compound, source, melting point [K]
Xe (cubic closest-packed), experimental, 161
Mn5Si3 (hexagonal), experimental, 1558
"MgO (Fm-3m, periclase)", experimental, 3141
"La0.2Y0.8B6 (approximate, read from figure)", experimental, 2800
Xe(TeOF5)2, experimental, 309
Th (approximate), experimental, 2033
Cu0.67Zn0.24Al0.09 (Cu-25.9Zn-4.0Al by weight), experimental, 1230
Zn3As2, experimental, 1293
CdBr2, experimental, 840.2
NaAlH4, experimental, 455
AlI3 (hexagonal), experimental, 462
CdS (wurtzite), experimental, 1748
Zn(PO3)2, experimental, 1135
Ti, experimental, 1944
LiH, experimental, 965
"Pb2P2Se6 (P21/c, monoclinic)", experimental, 1057
NH4SO3NH2, experimental, 404.15
"Ga2O3 (β, monoclinic)", experimental, 2068
NaOH, experimental, 592.2
RbReO4, experimental, 878
NaTh2(AsO4)3 (incongruent), experimental, 1623
CuGaSe2, experimental, 1310
TeF6 (triple point), experimental, 235.5
"Ar (solid, at 1 atm)", experimental, 83.8